Values from experiment

In the laboratory, YBa2Cu3O7 (tetragonal, oxygen-deficient, equilibrium in air, above about 600 C, for O) shows a vacancy formation energy of 0.284 eV.
According to lab measurements, Hf (α (hcp)) has a vacancy formation energy of 2.45 eV.
According to lab measurements, Ne (solid, formation enthalpy) has a vacancy formation energy of 0.0206 eV.
According to lab measurements, Au has a vacancy formation energy of 0.936 eV.
In the laboratory, Au (for Au) shows a vacancy formation energy of 0.97 eV.
In the laboratory, Na (bcc) shows a vacancy formation energy of 0.39 eV.
In the laboratory, Cu (fcc) shows a vacancy formation energy of 1.17 eV.
In the laboratory, Cu shows a vacancy formation energy of 1.3 eV.
In the laboratory, Au (fcc, mono-vacancy, room-temperature value, corrected for di-vacancies, 298 K) shows a vacancy formation energy of 0.87 eV.
In the laboratory, Cs (Im-3m, bcc, for Cs) shows a vacancy formation energy of 0.28 eV.
In the laboratory, Cu (simultaneous fit of several data sets) shows a vacancy formation energy of 1.28 eV.
According to lab measurements, Au (average of experimental values) has a vacancy formation energy of 1 eV.
In the laboratory, Na (bcc, approximate, may include vacancy clusters) shows a vacancy formation energy of 0.4 eV.
According to lab measurements, Al (recommended value) has a vacancy formation energy of 0.67 eV.